Measurements on NaCl (representative value, very low audio frequency, 298 K) yield a static permittivity of 5.9.

By experiment, one obtains for Al2O3 (R-3c, α (sapphire), at 1 MHz, in the basal plane, 298 K) a static permittivity of 9.3.

By experiment, one obtains for NH4H2PO4 (paraelectric, along c) a static permittivity of 14.

By experiment, one obtains for S (at 0.1 to 1 MHz, along c, 296 K) a static permittivity of 4.45.

Measurements on Sr2EuSbO6 (tetragonal, at 1 MHz) yield a static permittivity of 10.8.

By experiment, one obtains for Ca4ZnNb2TiO12 (ceramic, at 4.2458 GHz) a static permittivity of 40.

By experiment, one obtains for LiIO3 (clamped, along c) a static permittivity of 6.5.

Measurements on Pb(Mg0.24Nb0.48Ti0.28)O3 (perovskite, 3m, eps33, constant stress, [111]-poled single-domain, along [111], 298 K) yield a static permittivity of 593.

Measurements on ZnO (along c) yield a static permittivity of 8.7.

Measurements on GeO2 (film, thermally grown on Ge) yield a static permittivity of 4.5.

By experiment, one obtains for Pb(Mg0.3333Nb0.6667)0.67Ti0.33O3 (ceramic, perovskite, constant stress, near morphotropic phase boundary) a static permittivity of 5000.

By experiment, one obtains for KH2AsO4 (tetragonal, point group -42m, unclamped, along c) a static permittivity of 21.

By experiment, one obtains for Ba1.95Sm4.0333Ti9O26 (ceramic, microwave frequency) a static permittivity of 78.1.

By experiment, one obtains for Ba2NaNb5O15 (clamped, along a) a static permittivity of 222.

Measurements on BaTiO3 (film, MOCVD film on Pt(100)/MgO, random orientation) yield a static permittivity of 1040.

By experiment, one obtains for Al2O3 (ceramic, 99% alumina, at 1 GHz, 298 K) a static permittivity of 9.1.

Measurements on Pb3MgNb2O9 (cubic, approximate, 298 K) yield a static permittivity of 10000.

By experiment, one obtains for Mg3Gd4Al44O75 (ceramic, microwave frequency (GHz)) a static permittivity of 18.3.

By experiment, one obtains for DyAlO3 (ceramic, perovskite, at microwave frequency) a static permittivity of 18.

By experiment, one obtains for PbZr0.45Ti0.55O3 (film, perovskite, along polarisation direction) a static permittivity of 400.

By experiment, one obtains for MoS2 (P63/mmc, 2H, derived from single-oscillator fit, along c, 298 K) a static permittivity of 6.28.

Measurements on Si3N4 (ceramic, technical insulator ceramic, not fully dense, 300 K) yield a static permittivity of 6.1.

Measurements on BaTi(BO3)2 (ceramic, at microwave frequency) yield a static permittivity of 11.5.

Measurements on NaNO2 (orthorhombic, unclamped, along axis 3) yield a static permittivity of 5.

By experiment, one obtains for KB5O8(H2O)4 (orthorhombic, clamped, along axis 1) a static permittivity of 5.5.

By experiment, one obtains for Be3Al2Si6O18 (beryl, at high radio frequency, along c) a static permittivity of 5.51.

Measurements on Ba4.5Nd8BiTi18O54 (ceramic, near 3 GHz) yield a static permittivity of 97.

By experiment, one obtains for HfO2 a static permittivity of 30.

Measurements on Ba4La4.6667Sm4.6667Ti18O54 (ceramic, microwave frequency) yield a static permittivity of 86.9.

By experiment, one obtains for NaClO4 (at 60 MHz, 298 K) a static permittivity of 5.4.

Measurements on GaN yield a static permittivity of 9.8.

Measurements on NdAlO3 (perovskite) yield a static permittivity of 22.5.